Experiments find that C (amorphous, amorphous diamond) has a density of 2.9 g/cm³.